Measured properties

[lab-measured] Mn2SiO4 (isotropic average, 300 K): shear modulus = 54 GPa
[lab-measured] Pt (Fm-3m, fcc): shear modulus = 61 GPa
[lab-measured] KCl (Fm-3m, polycrystal, NaCl structure, Voigt-Reuss-Hill average of single-crystal constants, 298 K): shear modulus = 9.5 GPa
[lab-measured] Fe (average of experimental values, 298 K): shear modulus = 81 GPa
[lab-measured] Ca3AlSb3: shear modulus = 25 GPa
[lab-measured] NiO (trigonal, Hill average from single-crystal constants, 296 K): shear modulus = 90 GPa